Experimental results

compound, source, melting point [K]
Be (beta), measured, 1560
"WBe2 (P63/mmc, C14 Laves)", measured, 2523
Ge (cubic), measured, 1211
"Cd4Sb3 (β, monoclinic)", measured, 703
TeSeO4 (closed conditions), measured, 748
KOH (cubic), measured, 679
"Ne (solid, melting or triple point)", measured, 24.6
Y2Si2O7 (approximate), measured, 2050
BaZrO3, measured, 2873
Cr2O3 (I), measured, 2538
Yb2O3, measured, 2684
Ag4P2O7, measured, 843